[experimental] Nb0.329Ni0.145Al0.526 (P63/mmc, polycrystal, MgZn2-type Laves, grains in multiphase alloy): Vickers hardness = 958 kgf/mm²
[experimental] Al82La8Ni10 (amorphous): Vickers hardness = 320 kgf/mm²
[experimental] TiB2 (ceramic, hexagonal, 2 kgf load, hot pressed): Vickers hardness = 2100 kgf/mm²
[experimental] TiN (film, approximate, single-layer coating): Vickers hardness = 2000 kgf/mm²
[experimental] CaCO3 (R-3c, calcite, 50 g load): Vickers hardness = 136 kgf/mm²
[experimental] Pt0.686Pd0.314: Vickers hardness = 70 kgf/mm²
[experimental] Al2O3 (corundum, approximate, rounded value): Vickers hardness = 2400 kgf/mm²
[experimental] TiN (cubic fcc, 298 K): Vickers hardness = 2800 kgf/mm²
[experimental] GdB6 (cubic): Vickers hardness = 2360 kgf/mm²
[experimental] Co: Vickers hardness = 125 kgf/mm²
[experimental] Si3N4 (ceramic, commercial sintered ceramic): Vickers hardness = 1500 kgf/mm²
[experimental] TiN (film, reactively sputtered, -100 V substrate bias, 50 gf load, 298 K): Vickers hardness = 3070 kgf/mm²
[experimental] CrN (Fm-3m, film, B1-NaCl): Vickers hardness = 1800 kgf/mm²
[experimental] HfC (cubic, 50 kg load): Vickers hardness = 2600 kgf/mm²
[experimental] Al2O3 (R-3c, corundum): Vickers hardness = 2085 kgf/mm²
[experimental] AgCl (Fm-3m, NaCl type): Vickers hardness = 9 kgf/mm²